Reported measurements

compound & method & static permittivity \\
\hline
Ba3NiNbSbO9 (ceramic, at 6.3 GHz) & experiment & 20 \\
ZnSiP2 (along c) & experiment & 11 \\